Measured properties

EuCl3 | lab-measured | density 4.4 g/cm³